Values from experiment

Cu2MnIn (0 K) | experimental | saturation magnetisation 0.77 T
Ni0.795Fe0.180Mo0.025 (γ, 79 wt% Ni, 4 wt% Mo permalloy) | experimental | saturation magnetisation 0.87 T
EuSe | experimental | saturation magnetisation 1.32 T
Fe (saturation induction, magnetic iron sheet) | experimental | saturation magnetisation 2.15 T
NiFe2O4 (trevorite, 0 K) | experimental | saturation magnetisation 0.377 T
Sm2Fe17N3 (Sm2Fe17N3 type) | experimental | saturation magnetisation 1.54 T
Fe | experimental | saturation magnetisation 2.193 T